For CeRu₂Ge₂, the energy gap is zero.

Eg(germanium diarsenide (GeAs₂)) = 1.06 eV.

It takes 4.1 eV to lift an electron across the energy gap of Pb₂Ge(SeO₃)₄.

The energy gap in Cs₂ZnGe₃S₈ amounts to about 3.32 eV.